Laboratory data

compound, source, band gap [eV]
"ZnSnSb2 (I-42d, chalcopyrite, 298 K)", lab-measured, 0.4
BaHgSnSe4, lab-measured, 2.0
Sb2S3 (photoconductivity), lab-measured, 1.6
CdP4 (monoclinic), lab-measured, 1.0
"GaN (P63mc, wurtzite, direct)", lab-measured, 3.4
"TiO2 (film, ion-beam sputtered)", lab-measured, 3.3
GaAs0.6P0.4, lab-measured, 1.9
ZnGeN2 (photoluminescence), lab-measured, 3.4
"KF (Fm-3m, rocksalt)", lab-measured, 10.7
RbBiGeS4 (monoclinic), lab-measured, 2.2
"AlN (hexagonal, m-plane crystal, exciton energy plus estimated 71 meV binding energy, polarized reflection, 6 K)", lab-measured, 6.1
"TiO2 (I41/amd, anatase, indirect)", lab-measured, 3.2